Task: give the experimental result for GdFe3 (R-3m, PuNi3 type, c site, relative to sodium nitroprusside, for Fe, 4.2 K).
Answer: isomer shift 0.29 mm/s

Task: give the experimental result for Fe80P13C7 (amorphous, against pure iron, mean, as-quenched, for Fe, 298 K).
Answer: isomer shift 0.2 mm/s

Task: give the experimental result for EuScO3 (relative to 151Sm(SmF3), for Eu, 77.6 K).
Answer: isomer shift 0.88 mm/s

Q: What isomer shift has been measured for CaLaBaCu2.94Fe0.06O7 (P4/mmm, relative to metallic Fe at RT; doublet B, Fe at Cu(1) site, fivefold pyramidal oxygen coordination, for Fe, 298 K)?
A: 0.037 mm/s.

Q: What isomer shift has been measured for SbCl5 (relative to InSb, for Sb)?
A: 4.9 mm/s.

Task: give the experimental result for SnF2 (monoclinic, relative to SnO2, for Sn).
Answer: isomer shift 3.67 mm/s

Task: give the experimental result for CaFe3Ti4O12 (polycrystal, perovskite, relative to iron metal; square planar Fe2+ site, for Fe).
Answer: isomer shift 1.02 mm/s

Q: What isomer shift has been measured for Fe(NH3)6Cl2 (relative to Fe metal, single-line component, for Fe, 80 K)?
A: 1.1 mm/s.

Q: What isomer shift has been measured for RuO4 (relative to Ru metal, for Ru, 4.2 K)?
A: 1.06 mm/s.

Q: What isomer shift has been measured for SmCo3FeB (2c site, relative to RhFe, for Fe, 298 K)?
A: -0.219 mm/s.

Q: What isomer shift has been measured for KAl3Si3O10(OH)2 (muscovite, relative to metallic iron; Fe2+ impurity, trans octahedral site, for Fe, 298 K)?
A: 1.1 mm/s.

Task: give the experimental result for Y2Fe14B (16k1 site, vs alpha-Fe, for Fe, 298 K).
Answer: isomer shift -0.05 mm/s

Q: What isomer shift has been measured for SbI3 (relative to ZnTe source, for I, 85 K)?
A: 0.54 mm/s.

Task: give the experimental result for V2O3.06 (polycrystal, relative to iron metal, 57Fe-doped sample, for Fe, 77 K).
Answer: isomer shift 0.78 mm/s

Task: give the experimental result for NaIO3 (127I, relative to ZnTe, for I).
Answer: isomer shift -0.44 mm/s

Task: give the experimental result for Tb13.5Fe44.5B42 (relative to α-Fe, for Fe, 4.2 K).
Answer: isomer shift 0.127 mm/s

Q: What isomer shift has been measured for NiTe (relative to Te, for Te, 4.2 K)?
A: -1 mm/s.

Task: give the experimental result for Fe3Al0.5Si0.5 (relative to alpha-Fe; Fe with 7 Fe nearest neighbours (disorder component), for Fe, 298 K).
Answer: isomer shift 0.05 mm/s

Task: give the experimental result for Fe2O3 (R-3c, powder, hematite, relative to alpha-Fe at room temperature; natural hematite in red ochre, fraction below Morin transition, for Fe, 80 K).
Answer: isomer shift 0.5 mm/s

Task: give the experimental result for SnO2 (relative to α-Sn, for Sn).
Answer: isomer shift -2.2 mm/s

Q: What isomer shift has been measured for SrFe3Cr9O19 (12k site, relative to Rh, paramagnetic, for Fe, 467 K)?
A: 0.06 mm/s.

Q: What isomer shift has been measured for FeN0.105 (Fm-3m, austenite, vs alpha-Fe at room temperature; Fe with N only in second shell (ordered-model fit), for Fe)?
A: 0.05 mm/s.

Q: What isomer shift has been measured for SnOI2 (relative to SnO2, for Sn)?
A: 0.16 mm/s.

Q: What isomer shift has been measured for TaSe2 (1T, relative to Ta metal; first of two Ta sites in charge density wave state, for Ta, 300 K)?
A: 51 mm/s.